Measured properties

In the laboratory, Mg0.84Fe0.16SiO3 (orthorhombic) shows an elastic constant C22 of 165 GPa.
In the laboratory, BaSO4 (baryte) shows an elastic constant C22 of 78.5 GPa.
In the laboratory, NaNH4SeO4(H2O)2 (293 K) shows an elastic constant C22 of 33.79 GPa.
According to lab measurements, MgSiO3 (perovskite, adiabatic, 298 K) has an elastic constant C22 of 537 GPa.